Task: give the experimental result for TeO2 (ceramic, microwave, 20% porosity).
Answer: static permittivity 19.3

Q: What static permittivity has been measured for Ga2O3 (C2/m, β (monoclinic))?
A: 10.

Q: What static permittivity has been measured for ZnTe (F-43m, zincblende)?
A: 9.3.

Q: What static permittivity has been measured for Te (in the basal plane, 298 K)?
A: 33.

Task: give the experimental result for Al2O3 (sapphire, approximate, one of two anisotropic values).
Answer: static permittivity 11.6

Q: What static permittivity has been measured for AgTa0.1Nb0.9O3 (298 K)?
A: 180.

Q: What static permittivity has been measured for CaCO3 (calcite, in the basal plane)?
A: 8.5.

Q: What static permittivity has been measured for K2SO4 (orthorhombic, static; vertical axis, along c)?
A: 4.48.

Task: give the experimental result for KNbO3 (clamped, along c, 298 K).
Answer: static permittivity 24

Q: What static permittivity has been measured for TeO2 (P41212, paratellurite, along a)?
A: 22.9.

Q: What static permittivity has been measured for Sr3MgTa2O9 (ceramic, perovskite, microwave frequency)?
A: 22.

Q: What static permittivity has been measured for HgTe (300 K)?
A: 21.